In the laboratory, TbN (Fm-3m, NaCl type) shows a Curie-Weiss temperature of 34 K.
According to lab measurements, Co0.04Au0.96 has a Curie-Weiss temperature of -24 K.